Na3Li(CrO4)2(H2O)6 (at 520 nm, r22, unclamped) | lab-measured | Pockels coefficient 0.82 pm/V
CuGaS2 (I-42d, at 1150 nm, chalcopyrite, r63, clamped) | lab-measured | Pockels coefficient 1.66 pm/V